Laboratory data

- YAlO3 (orthorhombic, Ce-doped scintillator): melting point (experimental) 1875 °C
- W (bcc): melting point (experimental) 3400 °C
- Nd (β): melting point (experimental) 1021 °C
- GeTe (cubic): melting point (experimental) 724 °C
- LaCu2 (congruent): melting point (experimental) 834 °C
- SiO2 (silica, listed separately from quartz): melting point (experimental) 1720 °C
- BeO: melting point (experimental) 2500 °C
- Ni2V2O7: melting point (experimental) 900 °C
- K2SO4: melting point (experimental) 1077 °C
- Fe0.582Mn0.306Si0.112: melting point (experimental) 1315 °C
- PbClF (tetragonal): melting point (experimental) 601 °C
- Tl: melting point (experimental) 301 °C
- LiI: melting point (experimental) 469.2 °C
- PCl5: melting point (experimental) 167 °C
- AgCl: melting point (experimental) 459 °C
- BaCl2 (approximate): melting point (experimental) 962 °C
- SrB2O4: melting point (experimental) 1155 °C
- NpF6: melting point (experimental) 55.1 °C
- SnAlBr5: melting point (experimental) 183 °C
- Pd2As (congruent): melting point (experimental) 760 °C
- Se6S2: melting point (experimental) 121.5 °C
- ZnZrSiO5: melting point (experimental) 2078 °C
- KReO4 (tetragonal): melting point (experimental) 555 °C
- ZrN (cubic): melting point (experimental) 2952 °C
- Cu(NO3)2(H2O)6 (incongruent, melts in its own crystal water forming trihydrate): melting point (experimental) 24.4 °C
- Rh0.48W0.52: melting point (experimental) 2250 °C
- Pt3Sn (approximate, congruent): melting point (experimental) 1406 °C
- Mg(NO3)2(H2O)2: melting point (experimental) 130 °C
- LiSCN(H2O): melting point (experimental) 60.5 °C
- Tl: melting point (experimental) 302.5 °C
- PbF2: melting point (experimental) 824 °C
- PtF6: melting point (experimental) 57.6 °C